Another example is tritellurium dichloride (Te3Cl2), with an energy gap of 1.52 eV. Ba4Ge3S9Cl2 exhibits an energy gap of about 2.91 eV. Bi3O4Cl (Eg = 2.8 eV) is a semiconductor. CuTe2Cl possesses an energy gap of 1.2 eV.